Measured properties

composition, source, heat of fusion [kcal/mol]
BiCl3, measured, 5.7
Te, measured, 4.2
V, measured, 5.5
PbSiO3, measured, 8.2
Th, measured, 3.6
OsOF5, measured, 2.2
Fe2SiO4 (fayalite), measured, 22
Sn, measured, 1.6
NaOH, measured, 1.6
InI, measured, 5.4
"SmTl3 (Pm-3m, AuCu3 type)", measured, 17
NaOH, measured, 1.5
Sn (white), measured, 1.7
Li2SO4, measured, 2
Xe (solid), measured, 0.52
TaCl5, measured, 9.2
Pr, measured, 1.6